Values from experiment

formula	unit cell (experimental)
EuFCl (P4/nmm, PbFCl type)	a = 4.098 Å
BaCu3(VO4)2(OH)2 (vesignieite)	a = 10.27 Å, b = 5.911 Å, c = 7.711 Å
V2C (anti-α-PbO2 type)	a = 4.577 Å, b = 5.742 Å, c = 5.037 Å
Mo8O23 (monoclinic (beta-oxide))	a = 16.8 Å, b = 4.04 Å, c = 13.4 Å
Pb5(AsO4)3Cl (mimetite-2M, monoclinic)	a = 20.422 Å, b = 7.438 Å, c = 20.435 Å
Tm3Ni6Al2 (Im-3m, Ce3Ni6Si2 type)	a = 8.86 Å
YNi5 (P6/mmm, CaCu5 type)	a = 4.891 Å, c = 3.961 Å
CaAl2(PO4)2(OH)2(H2O) (gatumbaite, monoclinic)	a = 6.907 Å, b = 5.095 Å, c = 10.764 Å